Laboratory data

Q: What unit cell has been measured for MgTa2O6 (trirutile)?
A: a = 4.713 Å, c = 9.187 Å.

Q: What unit cell has been measured for NaAlCO3(OH)2 (dawsonite)?
A: a = 6.73 Å, b = 10.36 Å, c = 5.575 Å.

Q: What unit cell has been measured for Zn(OH)2 (wülfingite)?
A: a = 8.49 Å, b = 5.162 Å, c = 4.917 Å.

Task: give the experimental result for CoSi2 (Fm-3m, CaF2 type).
Answer: unit cell a = 5.363 Å

Q: What unit cell has been measured for Fe2Ge (P63/mmc, B8_2)?
A: a = 4.058 Å, c = 5.038 Å.

Q: What unit cell has been measured for LiUF6 (R-3, powder, rhombohedral, LiSbF6 type)?
A: a = 5.262 Å, c = 14.295 Å.

Task: give the experimental result for RhTiAs (Co2P type).
Answer: unit cell a = 6.334 Å, b = 3.816 Å, c = 7.388 Å

Q: What unit cell has been measured for K2CuCl4(H2O)2 (tetragonal)?
A: a = 7.45 Å, c = 7.88 Å.

Q: What unit cell has been measured for Li2Se (Fm-3m, fluorite type)?
A: a = 6.01 Å.

Task: give the experimental result for SrCu0.6Al3.4 (I4/mmm, CaZn2Al2 type).
Answer: unit cell a = 4.31 Å, c = 11.322 Å

Q: What unit cell has been measured for Ni4B3 (orthorhombic (oP28))?
A: a = 11.95 Å, b = 2.981 Å, c = 6.568 Å.

Q: What unit cell has been measured for TmIr4B4 (P42/nmc, CeCo4B4 type)?
A: a = 5.404 Å, c = 7.281 Å.

Task: give the experimental result for Cu5FeS4 (bornite (high form), cubic).
Answer: unit cell a = 5.5 Å

Q: What unit cell has been measured for Sr (α, cF4)?
A: a = 6.085 Å.

Task: give the experimental result for SrTiO3 (film, in-plane, 62 A strained epitaxial film on Si(001), un-annealed, along a, 298 K).
Answer: unit cell a = 3.936 Å

Task: give the experimental result for Nb3Ir (Pm-3n, A15).
Answer: unit cell a = 5.14 Å